Values from experiment

KCoF3 (cubic perovskite) by measurement -> magnetic order antiferromagnetic
GdFeO3 (orthorhombic perovskite) by measurement -> magnetic order antiferromagnetic
Ho3Co11B4 by measurement -> magnetic order ferrimagnetic
Gd80Au20 (amorphous, quenched from the melt) by measurement -> magnetic order ferromagnetic
PtMnSb (Heusler) by measurement -> magnetic order ferromagnetic
Sr3Fe2WO9 (I4/m, powder, tetragonal double perovskite) by measurement -> magnetic order ferrimagnetic
KEr(MoO4)2 (zero field, k = (0,0,0), mode AxCz) by measurement -> magnetic order antiferromagnetic
Sr3V2O5H2 by measurement -> magnetic order antiferromagnetic
SmFeO3 (orthoferrite, canted, weak ferromagnet, 298 K) by measurement -> magnetic order antiferromagnetic
Tb2AgIn3 by measurement -> magnetic order antiferromagnetic
GdPd3 by measurement -> magnetic order antiferromagnetic
Co2Cr0.6Fe0.4Al (full Heusler) by measurement -> magnetic order ferromagnetic
Fe3O4 (powder, inverse spinel, 298 K) by measurement -> magnetic order ferrimagnetic
FeSn (P6/mmm, B35, canted spins in basal plane) by measurement -> magnetic order antiferromagnetic
La0.5Ca0.5MnO3 (distorted perovskite) by measurement -> magnetic order antiferromagnetic
CrF2 (monoclinic) by measurement -> magnetic order antiferromagnetic
Pd2MnAl (Pm-3m, cubic) by measurement -> magnetic order antiferromagnetic
CsCoCl3 (collinear, ferromagnetic ab planes stacked antiferromagnetically along c, 4.2 K) by measurement -> magnetic order antiferromagnetic
Eu (cubic, spiral) by measurement -> magnetic order antiferromagnetic
TbSr2Cu2.69Mo0.31O7 (Tb sublattice) by measurement -> magnetic order antiferromagnetic
Fe0.65Ni0.35 (Fm-3m, fcc) by measurement -> magnetic order ferromagnetic
UCu2P2 (hexagonal) by measurement -> magnetic order ferromagnetic
Fe0.55Mn0.40Al0.05 (Fm-3m, powder, fcc, disordered alloy) by measurement -> magnetic order antiferromagnetic
SmFeAsO (polycrystal, Fe sublattice) by measurement -> magnetic order antiferromagnetic
Ho0.9Tb0.1 (slightly out-of-plane ferromagnet, helical at higher temperature) by measurement -> magnetic order ferromagnetic
TbSb (type II) by measurement -> magnetic order antiferromagnetic
Fe2O3 (hematite, well-crystallized, 4.2 K) by measurement -> magnetic order antiferromagnetic
Yb3Fe5O12 (amorphous) by measurement -> magnetic order antiferromagnetic
CoO (NaCl type, tetragonally distorted below Néel temperature) by measurement -> magnetic order antiferromagnetic
KFeF3 by measurement -> magnetic order antiferromagnetic
HoB2C2 (P4/mbm, coexists with antiferroquadrupolar order) by measurement -> magnetic order antiferromagnetic
Co70.3Fe4.7Si15B10 (amorphous) by measurement -> magnetic order ferromagnetic